Reported measurements

compound & method & shear modulus [GPa] \\
\hline
V (bcc) & experiment & 46.09 \\
Al2O3 (R-3c, sapphire) & experiment & 153.54 \\
GaN (isotropic average) & experiment & 120 \\
NiCoFeCr (fcc) & experiment & 90.8 \\
Fe0.94Si0.06 (cubic, Hill average from single-crystal moduli, 298 K) & experiment & 81.1 \\
Mg (polycrystal, 293 K) & experiment & 17.31 \\
Mg (approximate engineering value) & experiment & 17 \\
Sr5Al2Sb6 & experiment & 18.9 \\
Y (298 K) & experiment & 25.6 \\
MnO (Fm-3m, manganosite, Hill average from single-crystal moduli, 298 K) & experiment & 68.7 \\
Mg (polycrystal, extruded) & experiment & 16.5 \\
ZnO (ceramic, hexagonal, polycrystal average computed from measured single-crystal data, 293 K) & experiment & 45 \\